Measured properties

## SiO2 (amorphous, film, microelectronics oxide)
Experimental results
breakdown field: 10 MV/cm

## Al2O3 (film, approximate, gate dielectric)
Experimental results
breakdown field: 10 MV/cm

## Gd2O3 (film, 260 A thick epitaxial film on GaAs)
Experimental results
breakdown field: 3 MV/cm

## Gd2O3 (film, sol-gel spin-coated film, 100 nm, processed at 400 C, approximate value)
Experimental results
breakdown field: 3.5 MV/cm